LaMg3 is a metallic conductor, and has no band gap. The band gap of LaBe13 is 0 eV, as it is metallic.